Measured properties

By experiment, one obtains for As (R-3m, α (grey), in the basal plane, 293 to 473 K) a linear thermal expansion coefficient of 0 10⁻⁶/K.